E_g(CdBr2) = 4.5 eV.

Cd2GeO4 is known to have a gap of 3.15 eV.